Reported measurements

NaAlSi3O8 (analbite, at STP) by measurement -> density 2.611 g/cm³